Values from experiment

compound & method & static permittivity \\
\hline
KNbO3 (at 1-100 kHz) & experiment & 394 \\
NaCl (1 kHz to 25 GHz, 298 K) & experiment & 5.9 \\
La3Mg2NbO9 (ceramic, at microwave frequency) & experiment & 26.8 \\
SiC (3C, 300 K) & experiment & 9.7 \\